{"formula": "O2 (C2/m, α, to orthorhombic δ (Fmmm), at low temperature, approximate)", "source": "experimental", "transition pressure [GPa]": 3}
{"formula": "Fe3O4 (Fd-3m, magnetite (spinel), to marokite (CaMn2O4-type) structure, approximate)", "source": "experimental", "transition pressure [GPa]": 25}
{"formula": "HCl (molecular solid, molecular to atomic crystal)", "source": "experimental", "transition pressure [GPa]": 51}
{"formula": "K2S (443.6 K)", "source": "experimental", "transition pressure [GPa]": 0.2}
{"formula": "CaH2 (PbCl2 type, to Ni2In type)", "source": "experimental", "transition pressure [GPa]": 15}
{"formula": "PrAlO3 (rhombohedral perovskite, to orthorhombic perovskite (a0b-b- tilt))", "source": "experimental", "transition pressure [GPa]": 8}
{"formula": "PbHfO3 (orthorhombic perovskite (I), to tetragonal phase II, approximate)", "source": "experimental", "transition pressure [GPa]": 8}
{"formula": "YH3 (hcp, to fcc, approximate)", "source": "experimental", "transition pressure [GPa]": 12}
{"formula": "Tb (hP4 (La type), to hR8 (Pr type), 298 K)", "source": "experimental", "transition pressure [GPa]": 30}
{"formula": "Si (P6/mmm, simple hexagonal (Si V), to Si VI, possibly orthorhombic, on compression, approximate)", "source": "experimental", "transition pressure [GPa]": 37}
{"formula": "O2 (O2 VI (ε, monoclinic), to metallic O2 VIII (monoclinic), isostructural)", "source": "experimental", "transition pressure [GPa]": 96}
{"formula": "Fe2O3 (hematite, onset, to high-pressure phase, coexisting phases above)", "source": "experimental", "transition pressure [GPa]": 48}
{"formula": "Fe0.92O (Fm-3m, powder, NaCl-type cubic (B1), to rhombohedral phase, hydrostatic (neon medium), 300 K)", "source": "experimental", "transition pressure [GPa]": 16}
{"formula": "Fe3O4 (Fd-3m, magnetite, inverse spinel, approximate onset, sluggish, to orthorhombic CaTi2O4-type (structure uncertain))", "source": "experimental", "transition pressure [GPa]": 21}
{"formula": "ZrO2 (monoclinic, to orthorhombic, NaCl pressure medium, 298 K)", "source": "experimental", "transition pressure [GPa]": 5.4}
{"formula": "CsCl (Pm-3m, CsCl type, to structure with coordination above 8)", "source": "experimental", "transition pressure [GPa]": 65}
{"formula": "P (R-3m, As-type rhombohedral, to simple cubic, approximate, 543 K)", "source": "experimental", "transition pressure [GPa]": 9}
{"formula": "Co2SiO4 (olivine, to spinel, 1170 K)", "source": "experimental", "transition pressure [GPa]": 7}
{"formula": "SrTe (Fm-3m, NaCl type, to CsCl type (coordination 6 to 8))", "source": "experimental", "transition pressure [GPa]": 12}
{"formula": "ThAs (Fm-3m, NaCl type, to CsCl type (coordination 6 to 8))", "source": "experimental", "transition pressure [GPa]": 18}
{"formula": "NH4HSO4 (I, to phase II, 393 K)", "source": "experimental", "transition pressure [GPa]": 0.18}
{"formula": "Y (Y-V, Pr type hR24, to Y-VI, Ce type mC4, 298 K)", "source": "experimental", "transition pressure [GPa]": 99}
{"formula": "NaClO3 (II, to IV, 373 K)", "source": "experimental", "transition pressure [GPa]": 3.1}
{"formula": "Tm2O3 (Ia-3, C-type, to B-type monoclinic, on compression)", "source": "experimental", "transition pressure [GPa]": 7}